Q: What linear thermal expansion coefficient has been measured for SrB2Si2O8 (powder, pekovite, along c, 303 K)?
A: 2.8 10⁻⁶/K.

Task: give the experimental result for Ti3AlC2 (along c).
Answer: linear thermal expansion coefficient 11.1 10⁻⁶/K